Values from experiment

Pd (annealed, 296 K) was studied experimentally, and its density equals 12.023 g/cm³.
CaCO3 (R-3c, calcite) was studied experimentally, and its density equals 2.713 g/cm³.
As measured, Cl2 (orthorhombic) is found to have a density of 2.09 g/cm³.
As measured, AlSb (F-43m, zincblende) is found to have a density of 4.2 g/cm³.
(NH4)6Ce(SO4)5(H2O)3 (298 K) was studied experimentally, and its density equals 2.105 g/cm³.
Mg9(SiO4)4F2 (clinohumite) was studied experimentally, and its density equals 3.21 g/cm³.
As measured, Cu5FeS4 (high-bornite, cubic, natural specimen, 513 K) is found to have a density of 5.008 g/cm³.
As measured, Fe3(SO4)4(H2O)22 (bilinite) is found to have a density of 1.875 g/cm³.